Reported measurements

composition & method & density [g/cm³] \\
\hline
NaAlSi2O6 (C2/c, jadeite) & experiment & 3.4 \\
AgBi3S5 (C2/m, pavonite, synthetic) & experiment & 6.8 \\
As2S3 & experiment & 3.5 \\
Pb4Sb2S7 (meneghinite, natural mineral, from specific gravity) & experiment & 6.4 \\